Experimental results

composition, source, activation energy of diffusion [kJ/mol]
"Fe (Im-3m, α, for Fe)", experimental, 285
"Si (for Sb, 1463 to 1678 K)", experimental, 351.7
"Nb0.08Ni0.92 (polycrystal, for Ni, 1303 to 1503 K)", experimental, 260.4
"Fe (Fm-3m, γ, fcc, for Fe)", experimental, 267.5
"KAl3Si3O10(OH)2 (muscovite, 4He, natural sample, for He)", experimental, 87
"Pd0.77Ag0.23 (film, 8.5 um sputtered membrane, before and after air treatment, for H, 573 to 673 K)", experimental, 20
"Co (fcc, for Co, 944 to 1743 K)", experimental, 304
"Fe0.332Cr0.238Ni0.430 (fcc, for Ni)", experimental, 291